Values from experiment

[measured] Co (298.15 K): heat capacity = 25 J/(mol K)
[measured] MnO (Fm-3m, manganosite, 300 K): heat capacity = 43 J/(mol K)
[measured] MnSO4(H2O)5 (mean over the temperature range, 290 to 319 K): heat capacity = 326 J/(mol K)
[measured] Na (bcc, 298 K): heat capacity = 28 J/(mol K)
[measured] Ir (Fm-3m, fcc): heat capacity = 25 J/(mol K)
[measured] SrO (298.15 K): heat capacity = 44 J/(mol K)
[measured] ZnF2 (P42/mnm, rutile, 298 K): heat capacity = 66 J/(mol K)
[measured] NaNO2 (Imm2, β, 298 K): heat capacity = 64 J/(mol K)